Experimental results

ZnS by measurement -> electron mobility 230 cm²/(V s)
GaAs (approximate best value, Bridgman-grown with added oxygen, carriers 2-4e15 cm-3, Hall, 298 K) by measurement -> electron mobility 8000 cm²/(V s)
Ba7.96Ga15.48In0.46Sn30.06 (I-43m, 3.2e+19 carriers per cm³, type-VIII clathrate, n-type, Hall, 300 K) by measurement -> electron mobility 31.1 cm²/(V s)
ZnO (film, 4.5e+19 carriers per cm³, n-type, unimplanted film, Hall, 298 K) by measurement -> electron mobility 2.1 cm²/(V s)
GaAs (film, n-type, vapor phase epitaxial, 3.68e14 cm-3 carriers at 300 K, Hall, 77 K) by measurement -> electron mobility 107000 cm²/(V s)
AgInSe2 (8e+11 carriers per cm³, n-type, annealed under maximal Se pressure, 300 K) by measurement -> electron mobility 750 cm²/(V s)
SnO2 (film, 2.8e+20 carriers per cm³, F-doped, 1.04% F:Sn, sprayed coating, DC electrical, 298 K) by measurement -> electron mobility 32.9 cm²/(V s)
Ge (relatively pure sample, 300 K) by measurement -> electron mobility 3800 cm²/(V s)
GaAs (4.5e+07 carriers per cm³, compensated, semi-insulating, 298 K) by measurement -> electron mobility 2300 cm²/(V s)
In2O3 (film, 2.5e+19 carriers per cm³, undoped, ALD film) by measurement -> electron mobility 72 cm²/(V s)
Ga2O3 (C2/m, 4.9e+18 carriers per cm³, β, Si-doped, n-type, (100) substrate, EFG grown, Hall, 298 K) by measurement -> electron mobility 93 cm²/(V s)
C60 (drift, 298 K) by measurement -> electron mobility 0.5 cm²/(V s)